Values from experiment

composition, source, cohesive energy [kcal/mol]
"Eu (enthalpy of sublimation at 298 K, 298 K)", measured, 41.9
"Se (enthalpy of formation of gaseous atoms at 298 K, 298 K)", measured, 54
"Ga (heat of atomization from standard state, 298 K)", measured, 66
Na (enthalpy of sublimation to atoms), measured, 26
"Hf (P63/mmc, hcp, heat of sublimation)", measured, 160
Sr (heat of sublimation), measured, 39.7
BeO, measured, 282.8
"Dy (hcp, heat of sublimation at 25 C, 298 K)", measured, 69.41
"Eu (heat of sublimation at 25 C, 298 K)", measured, 42.5
Ir (heat of vaporization to atoms), measured, 165
"Au (sublimation enthalpy to monatomic gas at 298 K, 298 K)", measured, 87.3
"AlP (F-43m, sphalerite, heat of atomization from formation and evaporation heats)", measured, 186.85
InP, measured, 158.6
"Gd (enthalpy of vaporization of the solid at 298 K, 298 K)", measured, 95
"Zn (sublimation enthalpy at 298 K, 298 K)", measured, 30
"SrO (Fm-3m, rock salt)", measured, 239.8
"Pr (heat of sublimation at 298 K, 298 K)", measured, 89.09
Sn (298 K), measured, 70
Nb (heat of vaporisation from high-temperature evaporation), measured, 171.2
"Eu (sublimation enthalpy at 25 C, 298 K)", measured, 41.1
CaF2 (total bonding energy per mole of formula units), measured, 370
"La (heat of sublimation at 298 K, 298 K)", measured, 103
"K (enthalpy of atomization, 0 K)", measured, 21.7
Er (heat of formation of gaseous atoms), measured, 75
PbCl2 (experimental atomization energy per formula unit), measured, 191.2
"Ca (sublimation enthalpy to monatomic gas at 298 K, 298 K)", measured, 42.2
"Cd (heat of atomisation at 298 K, 298 K)", measured, 26.72
Sn (enthalpy of atomisation), measured, 71
"K (enthalpy of atomization at 300 K, 300 K)", measured, 21
"La (P63/mmc, dhcp, heat of sublimation at 25 C, 298 K)", measured, 103.08
LiF, measured, 199
"Cu (heat of sublimation at room temperature, 298 K)", measured, 81